{"formula": "NdAg2In (Fm-3m, L2_1 (Heusler))", "source": "experimental", "Curie-Weiss temperature [K]": -24}
{"formula": "Li2MnF5 (Curie-Weiss fit, high-temperature region)", "source": "experimental", "Curie-Weiss temperature [K]": -66}
{"formula": "SnCo2O4 (Fd-3m, polycrystal, inverse spinel, extrapolated from linear high-temperature region)", "source": "experimental", "Curie-Weiss temperature [K]": -145}
{"formula": "TbIr2Si2 (P4/nmm, CaBe2Ge2 type)", "source": "experimental", "Curie-Weiss temperature [K]": 13}
{"formula": "CrCl3 (perpendicular component)", "source": "experimental", "Curie-Weiss temperature [K]": 29}
{"formula": "RhMnGe (C22 type)", "source": "experimental", "Curie-Weiss temperature [K]": 675}
{"formula": "TcCl4", "source": "experimental", "Curie-Weiss temperature [K]": 57}
{"formula": "MgV2O4 (spinel, approximate value)", "source": "experimental", "Curie-Weiss temperature [K]": -750}
{"formula": "Cs2MnF5(H2O)", "source": "experimental", "Curie-Weiss temperature [K]": -331}
{"formula": "Fe2O3 (α)", "source": "experimental", "Curie-Weiss temperature [K]": -2000}
{"formula": "Au2Mn0.95Cr0.05 (polycrystal)", "source": "experimental", "Curie-Weiss temperature [K]": 380}
{"formula": "GdP", "source": "experimental", "Curie-Weiss temperature [K]": 2}
{"formula": "Ba4Ir3O10 (monoclinic, along b, 100 to 350 K)", "source": "experimental", "Curie-Weiss temperature [K]": -390}
{"formula": "(Au0.98Pd0.02)2Mn (polycrystal)", "source": "experimental", "Curie-Weiss temperature [K]": 370}
{"formula": "Mn3.67Sn (P63/mmc, Ni3Sn type)", "source": "experimental", "Curie-Weiss temperature [K]": -275}
{"formula": "Gd (α, fit 363-634 K)", "source": "experimental", "Curie-Weiss temperature [K]": 302}